Laboratory data

PbSnS2 (Pnma, teallite, from X-ray cell) by measurement -> density 6.48 g/cm³
Mn2P2O7 (monoclinic, 298 K) by measurement -> density 3.71 g/cm³
LaI3 (Cmcm, PuBr3 type, Ce-doped) by measurement -> density 5.614 g/cm³
IBr (298 K) by measurement -> density 4.41 g/cm³